Q: What density has been measured for BaF2 (298 K)?
A: 4.893 g/cm³.

Task: give the experimental result for NaAlSi3O8 (low albite, cell volume extrapolated to pure albite).
Answer: density 2.624 g/cm³

Task: give the experimental result for Fe2TiO4 (ulvöspinel).
Answer: density 4.78 g/cm³

Task: give the experimental result for FeP4 (C2221, orthorhombic high-pressure (p), 298 K).
Answer: density 4.22 g/cm³

Task: give the experimental result for Na2B4O7(H2O)5 (tincalconite, calculated from measured cell).
Answer: density 1.89 g/cm³

Q: What density has been measured for Pr (P63/mmc, α, hcp, calculated from cell dimensions)?
A: 6.776 g/cm³.

Q: What density has been measured for Ca3(HSiO4)2(H2O)2 (afwillite, given as specific gravity)?
A: 2.62 g/cm³.

Task: give the experimental result for Na2Ca2(CO3)3 (shortite).
Answer: density 2.63 g/cm³